{"formula": "Cs3Ir(NO2)6 (J2_1 or related)", "source": "measured", "unit cell": "a = 11.17 Å"}